Values from experiment

composition & method & heat of fusion [kJ/mol] \\
\hline
Al & experiment & 10.79 \\
K2SO4 & experiment & 34.39 \\
KF & experiment & 29.4 \\
NaCl (enthalpy term of linear free energy of melting) & experiment & 28.16 \\